Experimental results

| formula | superconducting temperature [K], lab-measured |
|---|---|
| Tl2Ba2Ca2Cu3O10 (film, c-axis oriented polycrystalline film, approximate Tc0) | 116 |
| Nb80Si16C4 (amorphous) | 4.5 |
| HgBa2CaCu2O6 (annealed in O2, approximate maximum value) | 127 |
| Bi2Sr2CaCu2O8 (Bi-2212, grown by electrocrystallization) | 90 |
| NbN (film, 7 nm thick film on Z-cut LiNbO3, sputtered at 800 C) | 11.3 |
| Mo0.38Re0.62 (film, σ, highest value, sputtered on sapphire at 1250 C) | 14.6 |
| Bi1.8Pb0.2Sr2CaCu2O8 (onset; oxygen content 8+y) | 83 |
| GdO0.91F0.09FeAs (polycrystal) | 52 |
| Zr0.2Nb0.8 | 10.9 |
| Ta10Mo5W30Re35Ru20C20 (cubic beta-Mn type) | 5.34 |
| NbN (film, approximate, reactively sputtered) | 15.5 |
| Bi4Rh (γ, hexagonal) | 2.7 |
| RbHgC8 (stage 2) | 1.44 |
| SmO0.8F0.2FeAs | 51.2 |
| RhTe2 | 1.5 |
| Cu1.2Mo6S8 (Chevrel) | 5.6 |
| YBa2Cu3O6.6 (plateau value near this oxygen content) | 50 |
| HfN | 8.8 |
| Tl2Ba2CaCu2O8 (film, 2212, zero resistance) | 102 |
| AlAu4 | 0.7 |
| La2O2Bi3Ag0.6In0.4S6 (polycrystal, nominal composition) | 0.4 |
| Bi1.6Pb0.4Sr2CaCu2O8 (onset; oxygen content 8+y) | 83 |
| HgBa2Ca5Cu6O14 (Hg-1256) | 107 |
| Nb0.05Mo0.35Re0.15Ru0.35Rh0.10 (P63/mmc, hcp, nominal composition, trace impurities) | 7.54 |
| Nb3P (PTi3 type) | 1.8 |
| Be0.9Al0.1 (amorphous, film) | 7.2 |
| LaSn3 (Pm-3m, L1_2) | 6.02 |
| Ir2Y | 1.09 |
| ZrB12 | 5.94 |
| YBa2Cu3O6.64 (approximate, enriched in 63Cu) | 60 |
| LaOFeP (approximate) | 6 |
| YBa2Cu3O6.85 (orthorhombic, maximum, at optimal oxygen content) | 92 |